{"formula": "Ta (heat of sublimation at melting point)", "source": "measured", "cohesive energy [kcal/mol]": 188.1}
{"formula": "Lu (300 K)", "source": "measured", "cohesive energy [kcal/mol]": 99}
{"formula": "Al (fcc, enthalpy of atomization)", "source": "measured", "cohesive energy [kcal/mol]": 78}
{"formula": "Al (sublimation enthalpy at 298 K, 298 K)", "source": "measured", "cohesive energy [kcal/mol]": 78}